Experimental results

Ti (polycrystal, commercially pure, ASTM grade 3, 293 K) by measurement -> thermal conductivity 20 W/(m K)
AlAs0.07Sb0.93 (film, lattice-matched to GaSb, 300 K) by measurement -> thermal conductivity 9.8 W/(m K)
TiO2 (P42/mnm, rutile, along c, 298 K) by measurement -> thermal conductivity 13 W/(m K)
Au (typical value, moderate temperatures) by measurement -> thermal conductivity 312 W/(m K)
UO2 (ceramic, 0% porosity, 473 K) by measurement -> thermal conductivity 8.4 W/(m K)
Ni (99.98% Ni commercial grade) by measurement -> thermal conductivity 83 W/(m K)
Al2O3 (ceramic, α, 99.5% pure, bulk density 3.87 g/cm3, 373 K) by measurement -> thermal conductivity 26 W/(m K)
CaCO3 (R-3c, calcite, along c, 83 K) by measurement -> thermal conductivity 25 W/(m K)
BeO (ceramic, 99.5% BeO ceramic) by measurement -> thermal conductivity 281 W/(m K)
U (α, 589 K) by measurement -> thermal conductivity 30 W/(m K)
Co (298 K) by measurement -> thermal conductivity 99 W/(m K)
MgO (polycrystal, hot-pressed Irtran window material, 309 K) by measurement -> thermal conductivity 44 W/(m K)
ZrC (873 K) by measurement -> thermal conductivity 34 W/(m K)
As2S3 (amorphous) by measurement -> thermal conductivity 0.2 W/(m K)
Fe0.995Ir0.005Si2 (β, n-type, 568 K) by measurement -> thermal conductivity 6.8 W/(m K)
Zr (300 K) by measurement -> thermal conductivity 21 W/(m K)
Cu by measurement -> thermal conductivity 394 W/(m K)
Tc (P63/mmc, hcp, 298 K) by measurement -> thermal conductivity 50 W/(m K)
In (A6) by measurement -> thermal conductivity 82 W/(m K)
Be3Al2Si6O18 (P6/mcc, beryl, natural aquamarine, along c, 311 K) by measurement -> thermal conductivity 5.5 W/(m K)
Si (Fd-3m, 250 K) by measurement -> thermal conductivity 191 W/(m K)
PbBi2S4 (total, n-type, 710 K) by measurement -> thermal conductivity 0.57 W/(m K)
Ta (bcc, 298 K) by measurement -> thermal conductivity 58 W/(m K)
Pb (293 K) by measurement -> thermal conductivity 36 W/(m K)
Cu by measurement -> thermal conductivity 419 W/(m K)
Sb (200 K) by measurement -> thermal conductivity 30 W/(m K)